{"formula": "W (298 K)", "source": "measured", "heat capacity [J/(mol K)]": 24.4}
{"formula": "Ca (fcc, 298 K)", "source": "measured", "heat capacity [J/(mol K)]": 26.2}
{"formula": "B (mean over 0 to 100 C, 273 to 373 K)", "source": "measured", "heat capacity [J/(mol K)]": 14.1}
{"formula": "Eu (298.15 K)", "source": "measured", "heat capacity [J/(mol K)]": 26.76}
{"formula": "ZnS (zincblende)", "source": "measured", "heat capacity [J/(mol K)]": 44.8}
{"formula": "Ni (mean over range, 291 to 373 K)", "source": "measured", "heat capacity [J/(mol K)]": 26.8}
{"formula": "TaC0.93 (disordered state, 298.16 K)", "source": "measured", "heat capacity [J/(mol K)]": 36.42}
{"formula": "MgCl2 (298 K)", "source": "measured", "heat capacity [J/(mol K)]": 71.15}